Experiments find that Ge (n-type, with Ag) has a Schottky barrier for electrons of 0.39 eV.
Experiment gives GaAs (as deposited, unannealed, approximate value, with Ti) a Schottky barrier for electrons of 0.82 eV.
Experiment gives SiC (P63mc, (0001) face, 4H, n-type, as-deposited contact, with W) a Schottky barrier for electrons of 1.17 eV.
Experiment gives SiC (P63mc, 6H, n-type, as-deposited contact, with Au) a Schottky barrier for electrons of 2 eV.
Experiments find that GaAs (n-type; average where reported values spread, with Ta, 300 K) has a Schottky barrier for electrons of 0.85 eV.
Experiments find that Si (n-type, cleaved surface, metal deposited in UHV, with W) has a Schottky barrier for electrons of 0.61 eV.
Experiments find that GaAs (film, 1e+16 carriers per cm³, MOCVD-grown GaAs, metal deposited in UHV, with Nb) has a Schottky barrier for electrons of 0.77 eV.
Experiment gives Si (n-type Si, with CoSi2) a Schottky barrier for electrons of 0.65 eV.
Experiments find that GaAs (n-type, highest reported value, with Cr, 300 K) has a Schottky barrier for electrons of 0.82 eV.
Experiments find that InP (n-type, with Au, 300 K) has a Schottky barrier for electrons of 0.5 eV.
Experiment gives GaAs ((100) face, n-type, CE surface, with Au, 300 K) a Schottky barrier for electrons of 0.95 eV.
Experiment gives SiC (P63mc, (000-1) face, 6H, n-type, C-face, as-deposited contact, with Ni) a Schottky barrier for electrons of 1.59 eV.
Experiments find that GaN (n-type, as-grown surface, ideality factor 1.07, with Ni) has a Schottky barrier for electrons of 1.11 eV.
Experiment gives GaAs ((100) face, n-type, with Ni) a Schottky barrier for electrons of 0.77 eV.
Experiments find that SiO2 (amorphous, film, with Al) has a Schottky barrier for electrons of 3.15 eV.
Experiments find that GaAs (n-type, no Ga interlayer, with Sb) has a Schottky barrier for electrons of 0.81 eV.
Experiments find that GaAs (film, with Au, 298 K) has a Schottky barrier for electrons of 0.92 eV.
Experiments find that GaN (film, as-grown surface, with Pt) has a Schottky barrier for electrons of 0.95 eV.
Experiment gives ZnO (organic solvent, toluene and DMSO treated, ideality factor 1.8, with Pd) a Schottky barrier for electrons of 0.7 eV.
Experiments find that SiC (P63mc, (0001) face, 4H, n-type, as-deposited contact, with Mo) has a Schottky barrier for electrons of 1.04 eV.
Experiment gives GaN (n-type, with Pt) a Schottky barrier for electrons of 1.03 eV.
Experiment gives InP (n-type, with Cu, 300 K) a Schottky barrier for electrons of 0.49 eV.
Experiment gives ZnO (n-type, highest reported value, with Ta, 300 K) a Schottky barrier for electrons of 0.3 eV.
Experiments find that SiC (P63mc, 6H, n-type, annealed at 700 C, ideality 1.16, with Re) has a Schottky barrier for electrons of 1.04 eV.